{"formula": "NaCl ((100) face, in vacuum, 77 K)", "source": "measured", "surface energy [J/m²]": 0.28}
{"formula": "MgO ((001) face, extrapolated to 0 K)", "source": "measured", "surface energy [J/m²]": 1}
{"formula": "LiF (fracture surface energy)", "source": "measured", "surface energy [J/m²]": 0.34}
{"formula": "LiF ((001) face, in liquid nitrogen, 77 K)", "source": "measured", "surface energy [J/m²]": 0.34}
{"formula": "SrF2 (Fm-3m, fluorite)", "source": "measured", "surface energy [J/m²]": 0.36}
{"formula": "Si (fracture surface energy by cleavage, in liquid N2, 77 K)", "source": "measured", "surface energy [J/m²]": 1.8}
{"formula": "LiF (solid-vapour)", "source": "measured", "surface energy [J/m²]": 0.34}
{"formula": "NaCl ((100) face, in liquid N2, 77 K)", "source": "measured", "surface energy [J/m²]": 0.32}
{"formula": "CaCO3 ((1010) face, 298 K)", "source": "measured", "surface energy [J/m²]": 0.23}
{"formula": "BaF2 ((111) face)", "source": "measured", "surface energy [J/m²]": 0.35}
{"formula": "LiF (in liquid nitrogen, 77 K)", "source": "measured", "surface energy [J/m²]": 0.4}